Reported measurements

- Co2MnSi (film, 298 K): saturation magnetisation (measured) 1.1 T
- YFe11Mo (tetragonal): saturation magnetisation (measured) 1.1 T
- Ni (fcc): saturation magnetisation (measured) 0.63 T
- MnSi (P213, film, B20, 60 nm (111)-textured single-phase film on Si(111), in-plane field, 5 K): saturation magnetisation (measured) 0.21 T
- Y2Co14B (4.2 K): saturation magnetisation (measured) 1 T
- BaFe12O19 (M-type hexagonal ferrite, 293 K): saturation magnetisation (measured) 0.48 T
- Tb (0 K): saturation magnetisation (measured) 3.1 T
- BaFe12O19 (ceramic, magnetoplumbite, sintered permanent magnet): saturation magnetisation (measured) 0.46 T